Experimental results

Q: What Vickers hardness has been measured for TiB2 (hexagonal, 50 g load)?
A: 3300 kgf/mm².

Task: give the experimental result for Mg12Nd (523 K).
Answer: Vickers hardness 102 kgf/mm²

Q: What Vickers hardness has been measured for SiC (ceramic, pressureless sintered, 98.5% SiC)?
A: 2400 kgf/mm².

Task: give the experimental result for Sb2S3 (stibnite, natural mineral, mean of reported values).
Answer: Vickers hardness 98 kgf/mm²